{"formula": "Ho (P63/mmc, α, hcp, adiabatic, 300 K)", "source": "experimental", "elastic constant C44 [GPa]": 25.92}
{"formula": "K2Pt(CN)4Br0.3(H2O)3 (zero sound, protonated, tetragonal, 90 K)", "source": "experimental", "elastic constant C44 [GPa]": 7.5}
{"formula": "Nb (Im-3m, bcc)", "source": "experimental", "elastic constant C44 [GPa]": 28}
{"formula": "KF (Fm-3m, rocksalt, low-temperature limit)", "source": "experimental", "elastic constant C44 [GPa]": 12.3}